Measured properties

In the laboratory, ZnIn2S4 (layered hexagonal) shows a unit cell of a = 3.85 Å.
According to lab measurements, Co2VSn (298 K) has a unit cell of a = 5.98 Å.
In the laboratory, Hf4Co4Si7 (I4/mmm, Co4Zr4Ge7 type) shows a unit cell of a = 12.73 Å, c = 5.02 Å.
According to lab measurements, K1.7Na0.3ZrSi6O15 (dalyite, triclinic cell) has a unit cell of b = 7.73 Å, c = 6.912 Å.
In the laboratory, La1.1Sr0.37MnO3 (film, perovskite, epitaxial film, nominal off-stoichiometric composition) shows a unit cell of a = 3.86 Å, b = 3.86 Å.
In the laboratory, Ge2Te3 (P-3m1, hexagonal) shows a unit cell of a = 4.32 Å, c = 53 Å.
In the laboratory, Ca3Si6O15(H2O)6 (okenite, triclinic primitive superstructure cell) shows a unit cell of a = 9.81 Å, b = 14.56 Å, c = 22.02 Å.
According to lab measurements, LiBi (P4/mmm, tetragonally distorted CsCl (AuCu type)) has a unit cell of c = 4.247 Å.
According to lab measurements, Fe3SmH4.2 (R-3m, Be3Nb type) has a unit cell of a = 5.4 Å, c = 27.09 Å.
In the laboratory, FePSe (arsenopyrite type, 298 K) shows a unit cell of a = 5.76 Å.
In the laboratory, CuIn5S4Se4 (film, sphalerite cell, spray-pyrolysed) shows a unit cell of a = 5.7 Å.
According to lab measurements, PbZr0.52Ti0.48O3 (tetragonal perovskite, 325 K) has a unit cell of a = 4.046 Å, c = 4.139 Å.